Measured properties

## GaP0.55As0.45 (2.5e+18 carriers per cm³, n-type, 300 K)
Experimental results
electron mass: 0.47 m_e

## Ga2O3 (β, isotropic, no detectable anisotropy, n-type, 300 K)
Experimental results
electron mass: 0.284 m_e

## Si (X valley, transverse)
Experimental results
electron mass: 0.191 m_e

## PbS (transverse, 0 K)
Experimental results
electron mass: 0.08 m_e

## Si (Fd-3m, diamond, density-of-states, 4 K)
Experimental results
electron mass: 1.08 m_e

## GaSb (cubic (Td))
Experimental results
electron mass: 0.042 m_e

## SiC (F-43m, 3C, transverse, 45 K)
Experimental results
electron mass: 0.247 m_e

## AlAs (density-of-states, per valley, 300 K)
Experimental results
electron mass: 0.34 m_e